Task: give the experimental result for UO2FOH(H2O)2 (298.15 K).
Answer: formation enthalpy -2190 kJ/mol

Task: give the experimental result for Cr7C3 (298 K).
Answer: formation enthalpy -203.98 kJ/mol

Q: What formation enthalpy has been measured for AuSb2?
A: -13.1 kJ/mol.

Q: What formation enthalpy has been measured for K2SiO3 (orthorhombic)?
A: -1542 kJ/mol.

Task: give the experimental result for SnO2.
Answer: formation enthalpy -582.96 kJ/mol

Q: What formation enthalpy has been measured for Na3AlF6 (298 K)?
A: -3305.4 kJ/mol.

Task: give the experimental result for Sm2(WO4)3.
Answer: formation enthalpy -4577 kJ/mol

Task: give the experimental result for ReBr3 (298 K).
Answer: formation enthalpy -164.5 kJ/mol

Task: give the experimental result for PbTe.
Answer: formation enthalpy -70.71 kJ/mol

Task: give the experimental result for CaSO4 (298 K).
Answer: formation enthalpy -1435 kJ/mol

Q: What formation enthalpy has been measured for HgTe (298 K)?
A: -33.9 kJ/mol.

Task: give the experimental result for NaH (Fm-3m, rock-salt, 298 K).
Answer: formation enthalpy -56.3 kJ/mol

Task: give the experimental result for CuF2 (298 K).
Answer: formation enthalpy -549.2 kJ/mol

Q: What formation enthalpy has been measured for Ca3(PO4)2 (alpha)?
A: -4109.9 kJ/mol.

Task: give the experimental result for K3PO4 (298 K).
Answer: formation enthalpy -2024 kJ/mol

Q: What formation enthalpy has been measured for K2Si2O5 (monoclinic, 298 K)?
A: -2508.7 kJ/mol.

Q: What formation enthalpy has been measured for VI2 (298.15 K)?
A: -256.1 kJ/mol.

Task: give the experimental result for CaMg(CO3)2 (dolomite, 298 K).
Answer: formation enthalpy -2329 kJ/mol

Q: What formation enthalpy has been measured for ZrCl4?
A: -981.1 kJ/mol.

Task: give the experimental result for B10H14 (298 K).
Answer: formation enthalpy -29.83 kJ/mol

Q: What formation enthalpy has been measured for BiNi?
A: -7.8 kJ/mol.

Task: give the experimental result for Th(OH)4 (amorphous).
Answer: formation enthalpy -1772 kJ/mol

Q: What formation enthalpy has been measured for Cr2O3 (298.15 K)?
A: -1135 kJ/mol.

Task: give the experimental result for K2Al2Si2O8 (298 K).
Answer: formation enthalpy -4217.1 kJ/mol

Task: give the experimental result for BeF2 (alpha).
Answer: formation enthalpy -1026.8 kJ/mol

Task: give the experimental result for MgSO3(H2O)6 (R3, 298 K).
Answer: formation enthalpy -2819 kJ/mol

Q: What formation enthalpy has been measured for Sr3(AsO4)2 (298 K)?
A: -3317.1 kJ/mol.

Task: give the experimental result for KOH (298 K).
Answer: formation enthalpy -424.7 kJ/mol

Task: give the experimental result for BiK3.
Answer: formation enthalpy -226.5 kJ/mol

Task: give the experimental result for VC (Fm-3m, NaCl-type).
Answer: formation enthalpy -100 kJ/mol

Q: What formation enthalpy has been measured for Mn3(PO4)2 (298 K)?
A: -3116.7 kJ/mol.

Task: give the experimental result for CuF2 (298 K).
Answer: formation enthalpy -542.7 kJ/mol